Measured properties

H2O (ice, 263 K) by measurement -> density 0.9187 g/cm³
Hg3AsSbS3 (tvalchrelidzeite, X-ray density) by measurement -> density 7.505 g/cm³
C0.5H0.5 (amorphous, film, polymerlike a-C:H, soft polymerlike a-C:H, 50 at.% H) by measurement -> density 1.3 g/cm³
K2PtBr4(H2O)2 by measurement -> density 3.75 g/cm³
K2MnF5(H2O) (P21/m, 298 K) by measurement -> density 2.71 g/cm³
GeTe (681 K) by measurement -> density 6.108 g/cm³
As (grey, 293 K) by measurement -> density 5.78 g/cm³
Al13Fe4 (C2/m, monoclinic) by measurement -> density 3.8415 g/cm³
Ni (specific gravity 60/60 F, 289 K) by measurement -> density 8.9 g/cm³
Pd (fcc, 298 K) by measurement -> density 12.03 g/cm³
Ba4Ga4GeSe12 (tetragonal, X-ray density) by measurement -> density 5.153 g/cm³
CuAl6(PO4)4(OH)8(H2O)4 (P-1, turquoise, calculated from X-ray cell) by measurement -> density 2.91 g/cm³
Mg9B2O12(H2O)8 (P-1, wightmanite) by measurement -> density 2.6 g/cm³
Al7O3(BO3)(SiO4)3 (dumortierite, specific gravity, transparent Brazilian material) by measurement -> density 3.31 g/cm³
Fe (Fm-3m, γ, 1273 K) by measurement -> density 7.63 g/cm³
C (ceramic, graphite, true specific gravity, refractory brick) by measurement -> density 2.25 g/cm³
Mg3(PO4)2(H2O)22 (P-1, polymorph II) by measurement -> density 1.64 g/cm³
Al2O3 (corundum, ruby, Cr-doped) by measurement -> density 3.99 g/cm³
Si2N2O (orthorhombic, theoretical (full) density) by measurement -> density 2.81 g/cm³
Sb2O3 (Pccn, valentinite) by measurement -> density 5.7 g/cm³
LaErPbSi2S8 (trigonal, calculated from X-ray cell) by measurement -> density 4.509 g/cm³
Pr2SiO4Te (β, monoclinic, calculated from X-ray cell) by measurement -> density 5.981 g/cm³
AgYbSe2 (orthorhombic, AgErSe2 type) by measurement -> density 7.64 g/cm³
Ru (listed as specific gravity) by measurement -> density 12.2 g/cm³
ThSe (Fm-3m, NaCl type, X-ray density) by measurement -> density 10.18 g/cm³
SiO2 (melanophlogite, after heating) by measurement -> density 2 g/cm³
LiBi (P4/mmm, tetragonal) by measurement -> density 7.43 g/cm³
Bi (polycrystal, vacuum-distilled, 293 K) by measurement -> density 9.78 g/cm³
Ca3Cr2Si3O12 (Ia-3d, uvarovite, specific gravity of mineral) by measurement -> density 3.9 g/cm³
Na2SiO3 by measurement -> density 2.614 g/cm³
CuS (covellite, specific gravity) by measurement -> density 4.6 g/cm³
Li2(Si0.25Ge0.75)2O5 (Aem2, orthorhombic) by measurement -> density 3.27 g/cm³